Q: What ferroelectric Curie temperature has been measured for Pb0.91La0.09(Zr0.65Ti0.35)0.9775O3 (film, epitaxial sputtered film, nominal composition)?
A: 240 °C.

Task: give the experimental result for Ba4La2Ti4Nb6O30 (tungsten-bronze type, ferroelectricity marked uncertain).
Answer: ferroelectric Curie temperature -80 °C

Q: What ferroelectric Curie temperature has been measured for Sr0.5Ba0.5Nb2O6?
A: 121 °C.

Task: give the experimental result for BaTiO3 (perovskite, approximate, cubic above this temperature).
Answer: ferroelectric Curie temperature 130 °C